formula	volume thermal expansion coefficient (experimental) [10⁻⁶/K]
SiO2 (coesite, from equation of state, 298 K)	6.5
Sb (273 to 373 K)	32
LiNbO3 (trigonal, 298 K)	38
SiO2 (P42/mnm, stishovite, 298 K)	14